composition	superconducting temperature (experimental) [K]
Nd1.85Ce0.15CuO4 (film, oxygen content 4-delta, before further oxygen depletion)	19
Mo6S6I2 (Chevrel)	14
Bi2Sr2CaCu2O8 (film, slightly underdoped, approximate)	80
Bi2Sr2CaCu2O8	81
Ir0.80Rh0.20	0.034
LuBa2Cu3O7 (orthorhombic YBa2Cu3O7 type, resistive midpoint, oxygen content 7-y)	89.5
La2CuO4.08 (oxygen-rich phase, annealed in 25 kbar O2, approximate oxygen content)	38
SrPt2As2 (incommensurate orthorhombic variant of CaBe2Ge2 type)	5.2
Nb2SnC (P63/mmc, 211 MAX phase)	7.8
YBa2Cu3O7 (film, transition midpoint, 0.5 um film on SrTiO3)	90.9
La (α)	4.88
HfV2 (Fd-3m, cubic Laves, MgCu2 type)	9.3
Nb3Sn (A15)	18.05
Nb (before irradiation)	9.3
La1.85Ba0.15CuO4	33
Cu0.04TaS2 (2H, 4% Cu doping, maximum)	4.5
Tl2Ba2CuO6 (Tl-2201, highest reported, ideal formula)	90
C8Rb	0.03
Mo6S6I2 (R-3, Chevrel)	14
UBe13	0.87
LaOs4As12 (filled skutterudite)	3.2
Ge2La	2.2
GdBa2Cu3O7 (ceramic, intragranular, nominal O7-δ, underdoped)	91.7
Sr0.17Bi2Se3 (nominal composition, quenched from 700 C)	2.4
Ti0.865Co0.135 (β, as-cast)	3.9
Pb0.18Bi0.82 (amorphous)	6.7
Ta1.05S2 (approximate)	3.6
Ca5C60 (primitive cubic)	8.4
TlBa2Ca2Cu3O9 (Tl-1223)	120
La7Ni3 (hexagonal)	2.4
Nb3Sn (Pm-3n, film, A15, ordered film, 0.32 um, residual resistivity 20 uohm cm)	17.8
Nb3Ga (Pm-3n, Cr3Si type, annealed)	14.9